Laboratory data

compound	formation enthalpy (lab-measured) [kJ/mol]
VSi2 (hexagonal)	-125.6